Experimental results

composition	unit cell (experimental)
Cu0.903Zn0.097 (polycrystal, annealed and quenched, 10 wt.% Zn)	a = 3.638 Å
CaSb2O6 (P-31m, PbSb2O6 type)	a = 5.23 Å, c = 5.02 Å
Ag3Al (high-temperature cubic phase, 2 atoms per cell, 873 to 973 K)	a = 3.24 Å
Sr3Fe2O7 (I4/mmm, ceramic, n = 2 Ruddlesden-Popper, oxygen-deficient (7-delta), in air, 1173 K)	a = 3.929 Å, c = 20.413 Å
Nd2Te3 (powder, orthorhombic)	a = 12.16 Å, b = 11.93 Å, c = 4.37 Å
Cu2SiS3 (monoclinic)	c = 6.273 Å
U3O8 (orthorhombic)	c = 4.132 Å
Na2MoO4 (Mod. 2, orthorhombic)	a = 10.912 Å, b = 12.872 Å, c = 6.485 Å
NaAlSi2O6(H2O) (S6_1 type, cubic)	a = 13.71 Å
BaO	a = 5.539 Å
Ag3Hg4 (Im-3m, cubic)	a = 10.09 Å
UGa (UGa type, orthorhombic)	a = 9.4 Å, b = 7.6 Å, c = 9.42 Å
La0.9Ba0.1TiO3 (powder, GdFeO3 type)	a = 5.599 Å, b = 5.586 Å, c = 7.895 Å
MgSiO3 (bridgmanite)	a = 4.778 Å, b = 4.931 Å, c = 6.899 Å
(UO2)(HSeO3)2(H2O) (C2/c setting)	a = 9.924 Å, b = 12.546 Å, c = 6.324 Å
NdCo3Ga9 (NdCo3Ga9 type)	a = 4.119 Å, b = 12.086 Å, c = 17.146 Å